Laboratory data

As measured, C (P63/mmc, graphite) is found to have an elastic constant C44 of 4.5 GPa.
As measured, ZnTe (cubic) is found to have an elastic constant C44 of 30.8 GPa.
Ca5(PO4)3F (fluoroapatite, fitted to leaky surface wave velocities) was studied experimentally, and its elastic constant C44 equals 43.7 GPa.
CdS (P63mc, wurtzite) was studied experimentally, and its elastic constant C44 equals 15.04 GPa.
Si (Fd-3m, diamond, 298 K) was studied experimentally, and its elastic constant C44 equals 79.619 GPa.
As measured, Zr (P63/mmc, α, hcp, adiabatic, 292.85 K) is found to have an elastic constant C44 of 32.07 GPa.
As measured, K0.8Na0.2NbO3 (constant field, [001]c-poled multidomain crystal, effective 4mm symmetry, 298 K) is found to have an elastic constant C44 of 79 GPa.
PbMoO4 (tetragonal, 293 K) was studied experimentally, and its elastic constant C44 equals 26.4 GPa.
As measured, LiNbO3 (trigonal, constant electric field) is found to have an elastic constant C44 of 60 GPa.
NiAl (B2, 1273 K) was studied experimentally, and its elastic constant C44 equals 85.4 GPa.
As measured, Zn (P63/mmc, hcp (Mg type)) is found to have an elastic constant C44 of 39.6 GPa.
Ge (298 K) was studied experimentally, and its elastic constant C44 equals 66.8 GPa.
LiF (Fm-3m, rock salt) was studied experimentally, and its elastic constant C44 equals 64.9 GPa.
KBr (Fm-3m, rocksalt) was studied experimentally, and its elastic constant C44 equals 5.15 GPa.
MgAl2O4 (Fd-3m, spinel, natural crystal, adiabatic, before heat treatment, 298 K) was studied experimentally, and its elastic constant C44 equals 156.6 GPa.
As measured, Ni is found to have an elastic constant C44 of 120 GPa.
As measured, GaAs is found to have an elastic constant C44 of 59.6 GPa.
As measured, InSb (77.6 K) is found to have an elastic constant C44 of 31.17 GPa.
LiNbO3 (873 K) was studied experimentally, and its elastic constant C44 equals 53.5 GPa.
As measured, InSb (4 K) is found to have an elastic constant C44 of 31.4 GPa.
NaBr (Fm-3m, NaCl type, 4.2 K) was studied experimentally, and its elastic constant C44 equals 10.7 GPa.
CdSe (P63mc, wurtzite, adiabatic, 298 K) was studied experimentally, and its elastic constant C44 equals 13.15 GPa.
Au (300 K) was studied experimentally, and its elastic constant C44 equals 42.6 GPa.
SiC (α (hexagonal), 298 K) was studied experimentally, and its elastic constant C44 equals 169 GPa.